Values from experiment

## InSb (F-43m, zinc blende, 300 K)
Lab-measured results
density: 5.7768 g/cm³

## MnS2 (Pa-3, pyrite)
Lab-measured results
density: 3.463 g/cm³

## Ca2Ga2GeOS6 (tetragonal, calculated from X-ray cell)
Lab-measured results
density: 3.26 g/cm³

## KAlSi2O6 (leucite, specific gravity)
Lab-measured results
density: 2.47 g/cm³